Laboratory data

Si (Fd-3m, diamond, minimum gap) | experimental | band gap 1.1 eV